Laboratory data

By experiment, one obtains for AgCl (cubic, 298 K) a standard entropy of 96 J/(mol K).
Measurements on CaS yield a standard entropy of 57 J/(mol K).
By experiment, one obtains for MnO (Fm-3m, NaCl type, 298 K) a standard entropy of 59.8 J/(mol K).
Measurements on Cs2MoO4 yield a standard entropy of 248.32 J/(mol K).
By experiment, one obtains for Mn2O3 (orthorhombic, 298 K) a standard entropy of 110.5 J/(mol K).
By experiment, one obtains for GeS2 (orthorhombic, 298 K) a standard entropy of 87.4 J/(mol K).
By experiment, one obtains for Ca2MgSi2O7 (akermanite, 298 K) a standard entropy of 209.33 J/(mol K).
By experiment, one obtains for KO2 (298 K) a standard entropy of 116.81 J/(mol K).